As measured, Lu (hexagonal, 293 K) is found to have a density of 9.849 g/cm³.
As measured, ZnS (hexagonal, 298 K) is found to have a density of 4.087 g/cm³.
Cu4ZnGe2Se7 (monoclinic, calculated from X-ray cell) was studied experimentally, and its density equals 5.606 g/cm³.
SiO2 (fibrous silica (orthorhombic)) was studied experimentally, and its density equals 1.97 g/cm³.